According to lab measurements, CaH2 (298 K) has a formation enthalpy of -44 kcal/mol.